Reported measurements

W (film, maximum reported for thin films) | lab-measured | superconducting temperature 4.55 K